CdTe (amorphous Si on cleaved CdTe, with Si, Si's edge is higher) by measurement -> size of the conduction band offset 0.42 eV